compound, source, unit cell
"Cs2LiErBr6 (Fm-3m, elpasolite (cubic K2NaAlF6 type))", experimental, a = 11.021 Å
BaBr2(H2O)2 (monoclinic), experimental, "a = 10.442 Å, b = 7.207 Å, c = 8.384 Å"